ZnS (F-43m, sphalerite, natural mineral) | measured | density 3.95 g/cm³
CeO2 | measured | density 7.215 g/cm³
SiO2 (amorphous, fused silica fiber) | measured | density 2.2 g/cm³
Po (β, 293 K) | measured | density 9.51 g/cm³
SmPb2BiS5 (orthorhombic, calculated from lattice parameters) | measured | density 6.66 g/cm³
CdTe (F-43m, sphalerite) | measured | density 5.84 g/cm³
Na6Pd(SO3)4(H2O)2 (I41/a, tetragonal, directly measured, not X-ray) | measured | density 2.69 g/cm³
RaSe | measured | density 6.43 g/cm³
PtAs2 (Pa-3, 300 K) | measured | density 10.79 g/cm³
NaCe3GeS7 (hexagonal, calculated from X-ray cell) | measured | density 4.679 g/cm³
HNO3(H2O) (solid, 194 K) | measured | density 1.764 g/cm³
MgSiO3 (Pbca, enstatite (orthorhombic pyroxene), 298 K) | measured | density 3.198 g/cm³
Al2O3 (ceramic, 298 K) | measured | density 3.92 g/cm³
Sr (298 K) | measured | density 2.62 g/cm³
La2GeS5 (monoclinic, calculated from X-ray cell) | measured | density 4.55 g/cm³
Pb (293 K) | measured | density 11.33 g/cm³
Na2S (Fm-3m, C1) | measured | density 1.856 g/cm³
RbBr (initial density of shock-compression sample) | measured | density 3.3 g/cm³
NiCl2(H2O)6 | measured | density 1.91 g/cm³
AgI (F-43m, miersite, calculated from X-ray cell) | measured | density 5.67 g/cm³
Na8Al6Si6O24Cl2 (P-43n, sodalite) | measured | density 2.32 g/cm³
PrSi2 (I41/amd, ThSi2 type) | measured | density 5.64 g/cm³
CaAl2(CO3)2(OH)4(H2O)6 (para-alumohydrocalcite, measured specific gravity) | measured | density 2 g/cm³
ZrSiO4 (I41/amd, zircon, high-type (non-metamict) gem zircon) | measured | density 4.68 g/cm³
Zr2Si (tetragonal) | measured | density 6 g/cm³
SrSO4 (celestine, specific gravity of mineral) | measured | density 4 g/cm³
Ca4(Al2Si2O8)3CO3 (meionite) | measured | density 2.8 g/cm³
TiO2 | measured | density 4.25 g/cm³
HfTe5 (Cmcm, 298 K) | measured | density 6.806 g/cm³
FeCr2S4 (Fd-3m, daubreelite, spinel) | measured | density 3.81 g/cm³
Fe3AlN (cubic, calculated from lattice parameter) | measured | density 6.33 g/cm³
InSb (565 K) | measured | density 5.784 g/cm³